In the laboratory, Na2Pb5 (298 K) shows a formation enthalpy of -23 kcal/mol.

According to lab measurements, Mn4N (298 K) has a formation enthalpy of -30.3 kcal/mol.

In the laboratory, Na2S(H2O)5 shows a formation enthalpy of -453.8 kcal/mol.

According to lab measurements, Mg7Si8O22(OH)2 (anthophyllite, 298 K) has a formation enthalpy of -2888.7 kcal/mol.